Values from experiment

[lab-measured] TiN (Fm-3m, NaCl type): formation enthalpy = -336.6 kJ/mol
[lab-measured] SrS (Fm-3m, B1, 298 K): formation enthalpy = -468.6 kJ/mol